SbSI (paraelectric phase I, listed as constant-D stiffness, paraelectric phase, 295 K) | measured | elastic constant C11 31 GPa
CaF2 (fluorite, 298 K) | measured | elastic constant C11 164 GPa
CuI | measured | elastic constant C11 45 GPa
BaSO4 (barite, 308 K) | measured | elastic constant C11 93 GPa
NH4LiSO4 (II, 295.15 K) | measured | elastic constant C11 42 GPa
KBr (cubic, 298 K) | measured | elastic constant C11 35 GPa
Al (isothermal, 293 K) | measured | elastic constant C11 108 GPa
Cu (Fm-3m, fcc) | measured | elastic constant C11 176 GPa
LiF (adiabatic, 298 K) | measured | elastic constant C11 114 GPa
Ca6Al2(SO4)3(OH)12(H2O)26 (ettringite) | measured | elastic constant C11 35 GPa
Fe (Im-3m, bcc, 298 K) | measured | elastic constant C11 233 GPa
KF (300 K) | measured | elastic constant C11 65 GPa